Measured properties

[lab-measured] Cu (polycrystal, electrical grade, soft-annealed untinned wire, 293 K): resistivity = 1.754 μΩ cm
[lab-measured] Th: resistivity = 15.3 μΩ cm
[lab-measured] Cu0.030Au0.970 (alloy, 1 wt% Cu, 293 K): resistivity = 3.57 μΩ cm
[lab-measured] Al (wrought metal, 293 K): resistivity = 2.66 μΩ cm
[lab-measured] Cr3C2 (orthorhombic, 298 K): resistivity = 95 μΩ cm
[lab-measured] Pb (conductivity, wire, 291 K): resistivity = 20.8 μΩ cm
[lab-measured] Fe (293 K): resistivity = 9.58 μΩ cm
[lab-measured] Pb (99.73+% purity, 298 K): resistivity = 20.7 μΩ cm
[lab-measured] Bi (273 K): resistivity = 100 μΩ cm
[lab-measured] Al (273 K): resistivity = 2.54 μΩ cm
[lab-measured] Cu0.977Al0.023 (polycrystal, 273 K): resistivity = 4.46 μΩ cm
[lab-measured] W (heading says room temperature, text says near 0 C): resistivity = 4.9 μΩ cm
[lab-measured] Cu0.854Zn0.146 (polycrystal, 273 K): resistivity = 4.37 μΩ cm
[lab-measured] Yb (polycrystal, 273.2 K): resistivity = 27.7 μΩ cm
[lab-measured] Au0.98Ge0.02 (disordered solid solution): resistivity = 11.5 μΩ cm
[lab-measured] C (graphite, highly ordered pyrolytic graphite, in the basal plane, 298 K): resistivity = 40 μΩ cm
[lab-measured] Ti2AlN (211 MAX phase, sample a, residual resistivity ratio 8.5, 300 K): resistivity = 25 μΩ cm
[lab-measured] Mo (1800 K): resistivity = 47 μΩ cm
[lab-measured] U (293 K): resistivity = 32 μΩ cm
[lab-measured] Cu (fcc, 293 K): resistivity = 1.673 μΩ cm
[lab-measured] Pt0.678Rh0.322 (alloy wire, 293 K): resistivity = 20.8 μΩ cm
[lab-measured] Rb (bcc, 298 K): resistivity = 13.1 μΩ cm
[lab-measured] Sb: resistivity = 40.9 μΩ cm
[lab-measured] W0.752Re0.248 (1273 K): resistivity = 54.7 μΩ cm
[lab-measured] Au0.153Pd0.847 (polycrystal, 273 K): resistivity = 18.86 μΩ cm
[lab-measured] Au (175 K): resistivity = 1.32 μΩ cm
[lab-measured] Au0.92Zn0.08 (disordered solid solution): resistivity = 9.09 μΩ cm
[lab-measured] Ga (along c, 298 K): resistivity = 50.5 μΩ cm
[lab-measured] Pt0.779Rh0.221 (polycrystal, 13 wt% Rh, annealed wire, 77 K): resistivity = 12.8 μΩ cm
[lab-measured] Cu6Sn5 (293 K): resistivity = 17.5 μΩ cm
[lab-measured] GeP5 (R3m, rhombohedral, 298 K): resistivity = 100 μΩ cm
[lab-measured] Ag (bulk): resistivity = 1.63 μΩ cm